Reported measurements

formula & method & refractive index \\
\hline
CaAl(PO4)(OH)2(H2O) (C2221, at 589 nm, foggite, least principal value) & experiment & 1.6 \\
CsCl (at 589 nm, coordination number 8) & experiment & 1.6 \\
Na3AlF6 (at 589.6 nm, cryolite) & experiment & 1.3 \\
CaCO3 (at 589 nm, aragonite, average for natural mineral, middle principal value) & experiment & 1.7 \\
CaCO3 (R-3c, at 486.1 nm, calcite, relative to air, along c, 298 K) & experiment & 1.5 \\
KNb0.37Ta0.63O3 (at 633 nm, cubic, 293 K) & experiment & 2.3 \\
KFeSi3O8 (P-1, at 589 nm, Fe-microcline, synthetic, middle principal value) & experiment & 1.6 \\
Zn3(AsO3)2 (at 589 nm, reinerite, middle principal value) & experiment & 1.8 \\
Li4SiO4 (at 589 nm, pseudohexagonal, least principal value) & experiment & 1.6 \\
Be2SiO4 (R-3, at 589 nm, phenacite, in the basal plane) & experiment & 1.7 \\
Se (at 687 nm, isotropic form) & experiment & 2.7 \\
MnSO4(H2O)1 (at 589 nm, szmikite) & experiment & 1.6 \\
CaFeSi2O6 (C2/c, at 589 nm, hedenbergite, middle principal value) & experiment & 1.7 \\
Mg9Si4O16F2 (at 589 nm, clinohumite, synthetic pure F compound, middle principal value) & experiment & 1.6 \\
Na4Zr2(SiO4)3 (at 589 nm, least principal value) & experiment & 1.7 \\
CsCl (Pm-3m, at 656 nm, CsCl type) & experiment & 1.6 \\